Values from experiment

Tl3AsSe3 (at 3390 nm, light polarisation listed as perpendicular, [100] acoustic wave) | experimental | refractive index 3.15
Na2MgAlF7 (Imma, at 589 nm, weberite, least principal value) | experimental | refractive index 1.346
MgCO3 (at 589 nm, trigonal, along c, 298 K) | experimental | refractive index 1.515
SiC (F-43m, at 671 nm, 3C (β), approximate) | experimental | refractive index 2.63
Si3N4 (amorphous, at 124 nm) | experimental | refractive index 2
Cu (film, at 650 nm) | experimental | refractive index 0.142
K0.95Li0.05Ta0.31Nb0.69O3 (at 633 nm, tetragonal perovskite, poled along [001], along c, 298 K) | experimental | refractive index 2.242
KH2PO4 (at 347 nm, in the basal plane) | experimental | refractive index 1.534
NaLa(WO4)2 (I41/a, approximate, 1% Nd-doped laser crystal) | experimental | refractive index 1.95
PbSO4 (Pnma, at 486.1 nm, anglesite, greatest principal value, 293 K) | experimental | refractive index 1.9137
Mg3F2SiO4 (at 589 nm, middle principal value) | experimental | refractive index 1.567
S (at 589 nm, sulfur (biaxial), greatest principal value) | experimental | refractive index 2.25
K6Sm4(SO4)9(H2O)8 (C2/c, at 488 nm, monoclinic, greatest principal value, 298 K) | experimental | refractive index 1.578
Al2Be3Si6O18 (P6/mcc, at 589 nm, beryl, typical natural beryl, along c) | experimental | refractive index 1.575
Pt(NH3)2Cl2(OOH)2 (middle principal value) | experimental | refractive index 1.73
Fe (at 443 nm) | experimental | refractive index 2.12
Si3N4 (amorphous, film, at 1239.5 nm, 298 K) | experimental | refractive index 1.998
MnSn(BO3)2 (R-3, at 589 nm, tusionite, dolomite type, along c) | experimental | refractive index 1.757
As2S3 (at 671 nm, orpiment, greatest principal value) | experimental | refractive index 3.02
ZnTe (F-43m, at 1058 nm, zincblende) | experimental | refractive index 2.772
Al2Si2O5(OH)4 (at 589 nm, kaolinite, greatest principal value) | experimental | refractive index 1.565
S (film, at 589 nm) | experimental | refractive index 1.93
FeSO4(H2O)7 (at 589 nm, melanterite, single value for biaxial crystal) | experimental | refractive index 1.478
SiO2 (at 589 nm, low quartz (trigonal), in the basal plane) | experimental | refractive index 1.544
FeWO4 (P2/c, at 589 nm, ferberite, greatest principal value) | experimental | refractive index 2.46
CsI (at 305 nm) | experimental | refractive index 2
MgF2 (film, at 550 nm, ion-beam-assisted deposition, unheated substrate) | experimental | refractive index 1.39
Fe2(SO4)3(H2O)6 (at 589 nm, lausenite, middle principal value) | experimental | refractive index 1.628
SiO2 (C2/c, at 589 nm, coesite, greatest principal value) | experimental | refractive index 1.6
ZnS (polycrystal, at 10600 nm, cubic, CVD, hot isostatically pressed, multispectral grade) | experimental | refractive index 2.19
VOSO4 (at 589 nm, greatest principal value) | experimental | refractive index 1.845
WO3 (film, at 546.1 nm, anodic film, under anodising field, along field, along film normal, 298 K) | experimental | refractive index 2.083